{"formula": "Si ((111) face, calibrated assuming modulus 157 GPa)", "source": "lab-measured", "nanoindentation hardness [GPa]": 12}
{"formula": "C (amorphous, film, diamond-like carbon, FCVA deposited, floating substrate voltage, 300 uN load)", "source": "lab-measured", "nanoindentation hardness [GPa]": 45}